Values from experiment

When MoSe2 is measured, the band gap is 1.09 eV.
Researchers measured Ba2.62Pb1.38Sb4S10 and found that its band gap is 1.64 eV.
When Si (near room temperature, 298 K) is measured, the band gap is 1.1 eV.
When V2O5 is measured, the band gap is 2.24 eV.
Researchers measured Si (extrapolated to 0 K from fit to measurements, 0 K) and found that its band gap is 1.17 eV.
When AlN (P63mc, wurtzite, direct, 0 K) is measured, the band gap is 6.23 eV.
Researchers measured AgGaSnSe4 and found that its band gap is 1.7 eV.
When Al0.48In0.52As (F-43m, zincblende, direct, 300 K) is measured, the band gap is 1.45 eV.
Researchers measured Bi2Te3 (optical absorption, 300 K) and found that its band gap is 0.14 eV.
Researchers measured GaAs (direct, 0 K value of Varshni fit, 0 K) and found that its band gap is 1.52 eV.
Researchers measured KTaO3 (perovskite) and found that its band gap is 3.6 eV.
When AgI (F-43m, zincblende, direct, transmission, 80 K) is measured, the band gap is 2.92 eV.
Researchers measured ZnO (P63mc, zincite, B valence band, extrapolated to 0 K, photoreflectance, 0 K) and found that its band gap is 3.44 eV.
Researchers measured Sr2ZnSn2OS6 (tetragonal) and found that its band gap is 3.52 eV.
When ZnTe (cubic, 300 K) is measured, the band gap is 2.26 eV.
When InSb (approximate value, 77 K) is measured, the band gap is 0.22 eV.
Researchers measured Ca2Pb and found that its band gap is 0.5 eV.
When CdS (P63mc, wurtzite, 300 K) is measured, the band gap is 2.49 eV.
When CdGa2Se4 (I-4, defect chalcopyrite, direct, unpolarized optical absorption) is measured, the band gap is 2.32 eV.
Researchers measured ZnS (direct) and found that its band gap is 3.58 eV.
When Si (Fd-3m, diamond, indirect) is measured, the band gap is 1.13 eV.
When GaAs (direct E0 gap, Varshni fit extrapolated to 0 K, 0 K) is measured, the band gap is 1.52 eV.
When GaAs0.9Sb0.1 (film, direct, E0 transition, spectroscopic ellipsometry) is measured, the band gap is 1.24 eV.
When GaSb (direct, at zone centre, 0 K) is measured, the band gap is 0.8 eV.